Experiment gives VOCl (298 K) a formation enthalpy of -144 kcal/mol.
Experiments find that NH4ClO4 (solid) has a formation enthalpy of -70 kcal/mol.
Experiment gives Cr(OH)3 (298 K) a formation enthalpy of -242.35 kcal/mol.
Experiments find that RbF (from solid metal and gaseous halogen) has a formation enthalpy of -133.2 kcal/mol.
Experiments find that UO3 (α) has a formation enthalpy of -291.4 kcal/mol.
Experiments find that Sr3N2 (Ba3N2 type, 298 K) has a formation enthalpy of -93.4 kcal/mol.
Experiment gives Mg3N2 (298 K) a formation enthalpy of -115 kcal/mol.
Experiment gives NaNO2 a formation enthalpy of -85.06 kcal/mol.
Experiment gives CrAl3 (298 K) a formation enthalpy of -12 kcal/mol.
Experiments find that EuF3(H2O)0.5 (298 K) has a formation enthalpy of -413.7 kcal/mol.
Experiment gives Cu2S (II, 298 K) a formation enthalpy of -19 kcal/mol.
Experiment gives Fe3C (Pnma, cementite, 298 K) a formation enthalpy of 5 kcal/mol.
Experiments find that CeAs (Fm-3m, NaCl structure) has a formation enthalpy of -68.9 kcal/mol.
Experiment gives TiN (298 K) a formation enthalpy of -80.4 kcal/mol.
Experiments find that TiCl3 (298 K) has a formation enthalpy of -165 kcal/mol.
Experiments find that P2O5 has a formation enthalpy of -367 kcal/mol.
Experiments find that K2S(H2O)5 (298 K) has a formation enthalpy of -456.7 kcal/mol.
Experiment gives UO3 (298 K) a formation enthalpy of -291 kcal/mol.
Experiments find that TiN (298 K) has a formation enthalpy of -80 kcal/mol.
Experiment gives Fe2SiO4 (298 K) a formation enthalpy of -345.7 kcal/mol.
Experiments find that PbCO3 (298 K) has a formation enthalpy of -168 kcal/mol.
Experiment gives Rb2O (298 K) a formation enthalpy of -82.9 kcal/mol.
Experiment gives Cu3P (298 K) a formation enthalpy of -36.2 kcal/mol.
Experiment gives MnFe2O4 (Fd-3m, spinel, 298 K) a formation enthalpy of -292.8 kcal/mol.
Experiment gives CuFe2O4 (298 K) a formation enthalpy of -231.35 kcal/mol.
Experiments find that (NH4)2SO3 has a formation enthalpy of -215.5 kcal/mol.
Experiment gives Cr2O3 (amorphous, 291 K) a formation enthalpy of -266.2 kcal/mol.
Experiment gives MgAl2O4 (Fd-3m, spinel, 298.15 K) a formation enthalpy of -553.1 kcal/mol.
Experiment gives Mn2(SO4)3 (298 K) a formation enthalpy of -635 kcal/mol.
Experiments find that Ca3B2O6 (298 K) has a formation enthalpy of -819.57 kcal/mol.
Experiment gives H2SeO3 a formation enthalpy of -119.69 kcal/mol.
Experiments find that Sr(NO3)2 has a formation enthalpy of -219.9 kcal/mol.